NbReSi
Energy gap: 0 eV

OsSi
Energy gap: 0.34 eV